Measured properties

Al2O3 (density 3.7 g/cm3, not fully dense) by measurement -> longitudinal speed of sound 10100 m/s
Mg (polycrystal, as-extruded, textured, 298 K) by measurement -> longitudinal speed of sound 5585 m/s
K (Im-3m, bcc, 293 K) by measurement -> longitudinal speed of sound 2600 m/s
Ni (fcc, along [100]) by measurement -> longitudinal speed of sound 5300 m/s
KAlSi3O8 (orthoclase, average P-wave velocity of mineral) by measurement -> longitudinal speed of sound 5800 m/s
Si (along [100], 296 K) by measurement -> longitudinal speed of sound 8441 m/s
V (polycrystal) by measurement -> longitudinal speed of sound 6025 m/s
MgAgSb (polycrystal) by measurement -> longitudinal speed of sound 3708 m/s
TiB2 (ceramic, about 1% porous) by measurement -> longitudinal speed of sound 10930 m/s
SN (along [020]) by measurement -> longitudinal speed of sound 8300 m/s
BaSO4 (barite) by measurement -> longitudinal speed of sound 4370 m/s
Al2O3 (along a) by measurement -> longitudinal speed of sound 11130 m/s
TiB2 (ceramic) by measurement -> longitudinal speed of sound 11285 m/s
PbS (Fm-3m, NaCl type) by measurement -> longitudinal speed of sound 3460 m/s
Zn by measurement -> longitudinal speed of sound 4200 m/s
C (Fd-3m, diamond, along [110]) by measurement -> longitudinal speed of sound 18200 m/s